CrI₃ has a band gap of about 1.2 eV.

CrTe is a metal (E_g = 0 eV).

CrAs has no band gap: it is a metal.

Rb₂Cr₃As₃ is a metallic conductor, and has no band gap.